Experimental results

In the laboratory, Ca0.95Eu0.05Bi2Nb2O9 (ceramic, Aurivillius, textured 92%, TGG) shows a piezoelectric coefficient d33 of 20 pC/N.

According to lab measurements, CdS (film, ultrathin film 2-3 nm thick, about three times bulk value) has a piezoelectric coefficient d33 of 33 pC/N.

In the laboratory, LiNbO3 (stoichiometric) shows a piezoelectric coefficient d33 of 6 pC/N.

In the laboratory, K0.5Na0.5NbO3 (ceramic, solid state reaction route) shows a piezoelectric coefficient d33 of 80 pC/N.

According to lab measurements, Na0.4606Bi0.4606Ba0.0588Sr0.02TiO3 (ceramic) has a piezoelectric coefficient d33 of 184 pC/N.

According to lab measurements, Bi6.25La0.75Ti4NbO21 has a piezoelectric coefficient d33 of 17 pC/N.

In the laboratory, BaTiO3 shows a piezoelectric coefficient d33 of 86 pC/N.

In the laboratory, PbMg0.125Nb0.25Ti0.375Zr0.25O3 (ceramic, perovskite, poled, small MnO2 and NiO additions) shows a piezoelectric coefficient d33 of 420 pC/N.

In the laboratory, (Ba0.85Ca0.15)(Ti0.9Zr0.1)O3 (ceramic, poled, sintered at 1500 C) shows a piezoelectric coefficient d33 of 423 pC/N.

According to lab measurements, K0.44Na0.52Li0.04Nb0.86Ta0.10Sb0.04O3 (ceramic, tetragonal, textured) has a piezoelectric coefficient d33 of 416 pC/N.

In the laboratory, BaTiO3 shows a piezoelectric coefficient d33 of 187 pC/N.

According to lab measurements, Ba0.917Ca0.083TiO3 (ceramic, tetragonal perovskite, poled ceramic) has a piezoelectric coefficient d33 of 149 pC/N.

According to lab measurements, CdS has a piezoelectric coefficient d33 of 10.3 pC/N.

According to lab measurements, PbZr0.54Ti0.46O3 (bulk) has a piezoelectric coefficient d33 of 152 pC/N.

According to lab measurements, (Pb(Zn0.3333Nb0.6667)O3)0.92(PbTiO3)0.08 (perovskite, poled along [001], highest value reported, along [001]) has a piezoelectric coefficient d33 of 2500 pC/N.

According to lab measurements, Ba0.92Ca0.08TiO3 (ceramic, poled ceramic, 298 K) has a piezoelectric coefficient d33 of 140 pC/N.

In the laboratory, (K0.6Na0.4Nb0.965Sb0.035O3)0.95(BaZrO3)0.02(Bi0.5K0.5HfO3)0.03 (ceramic, perovskite, R-T coexistence, 298 K) shows a piezoelectric coefficient d33 of 570 pC/N.

In the laboratory, K0.622Na0.378NbO3 (top-seeded solution growth) shows a piezoelectric coefficient d33 of 161 pC/N.

In the laboratory, ((K0.49Na0.49Li0.02)(Nb0.8Ta0.2)O3)0.95(CaZrO3)0.05 (ceramic, 001-textured, F001 90%) shows a piezoelectric coefficient d33 of 330 pC/N.

In the laboratory, (Pb(Mg0.3333Nb0.6667)O3)0.70(PbTiO3)0.30 (ceramic, randomly oriented ceramic) shows a piezoelectric coefficient d33 of 450 pC/N.

According to lab measurements, (K0.44Na0.52Li0.04)(Nb0.86Ta0.10Sb0.04)O3 (ceramic, tetragonal perovskite, textured) has a piezoelectric coefficient d33 of 416 pC/N.

In the laboratory, LiGaO2 (mm2) shows a piezoelectric coefficient d33 of 7.6 pC/N.

According to lab measurements, Pb0.57Bi0.43Ti0.57Sc0.43O3 (perovskite) has a piezoelectric coefficient d33 of 1150 pC/N.

In the laboratory, Ba0.9Ca0.1Ti0.85Zr0.15O3 (ceramic) shows a piezoelectric coefficient d33 of 572 pC/N.

According to lab measurements, Li0.0582Na0.4559K0.4559Ba0.03Nb0.97Ti0.03O3 (ceramic) has a piezoelectric coefficient d33 of 128 pC/N.

In the laboratory, PbMg0.2167Nb0.4333Ti0.35O3 (ceramic, coarse grained, poled at 3 kV/mm, 298 K) shows a piezoelectric coefficient d33 of 525 pC/N.

In the laboratory, BaTiO3 (ceramic, tetragonal perovskite, grain-oriented ceramic, given in pm/V, along [110]) shows a piezoelectric coefficient d33 of 800 pC/N.

In the laboratory, Bi0.5Na0.35K0.1Li0.05TiO3 (ceramic) shows a piezoelectric coefficient d33 of 223 pC/N.

In the laboratory, BaTiO3 (ceramic, poled ceramic, approximate average value) shows a piezoelectric coefficient d33 of 170 pC/N.

According to lab measurements, ZnO (bulk (0001) reference sample, effective coefficient, along c) has a piezoelectric coefficient d33 of 9.93 pC/N.

In the laboratory, BaTiO3 (ceramic, 95.4% dense) shows a piezoelectric coefficient d33 of 375 pC/N.

According to lab measurements, Ba0.85Ca0.15Ti0.9Zr0.1O3 (ceramic, R-O-T phase boundary, 298 K) has a piezoelectric coefficient d33 of 572 pC/N.